Laboratory data

Zn3(PO4)2(H2O)4 (at 589 nm, hopeite, middle principal value) | experimental | refractive index 1.591
Mg3B7O13Cl (at 589 nm, β-boracite, cubic, high-temperature phase, stable above 265 C) | experimental | refractive index 1.6714
Na0.38Ca0.612K0.008Al1.612Si2.388O8 (at 589 nm, labradorite, natural, middle principal value) | experimental | refractive index 1.565
CaCO3 (R-3c, at 200 nm, calcite, in the basal plane, 291 K) | experimental | refractive index 1.9028